Experimental results

formula	bond length (measured) [Å]
GdFeO3 (Pnma, shortest rare earth-O distance, for Gd-O)	2.284
Cr2O3 (eskolaite, mean of six cation-oxygen distances in octahedral site, for Cr-O)	1.99
PdS (one of four unequal Pd-S bond lengths, for Pd-S)	2.34
Dy14(C2)2O2I24 (P-1, shortest Dy-Dy distance, for Dy-Dy, 293 K)	3.3888
Hg2AlF5(H2O)2 (I4cm, for Hg-Hg)	2.511
MnS (tetrahedral form, zincblende or wurtzite, for Mn-S)	2.43
NiS (P63/mmc, NiAs type, for Ni-Ni)	2.66
Mg2Si2O6 (Pbca, orthopyroxene, mean of six M2-O bonds, for Mg-O)	2.151
CdO2 (Pa-3, pyrite type, for O-O)	1.5
As2O3 (claudetite, mean of 3 bonds, first As site, for As-O)	1.788
MnNiGe0.95In0.05 (for Ge-Ni, 298 K)	2.4
CuFeS2 (I-42d, chalcopyrite, for Fe-S)	2.26
CuFeS2 (I-42d, chalcopyrite, for Cu-S)	2.299
CdSb (Pbca, for Sb-Sb)	2.81
Al2SiO5 (kyanite, mean, tetrahedral Si1 site, for Si-O)	1.635
Mg(BH4)2 (hexagonal, average metal-boron distance, for Mg-B)	2.42